Laboratory data

By experiment, one obtains for SiO2 (polycrystal, trigonal, 293 K) a shear modulus of 44 GPa. Measurements on SiO2 (amorphous, 298 K) yield a shear modulus of 31.2 GPa.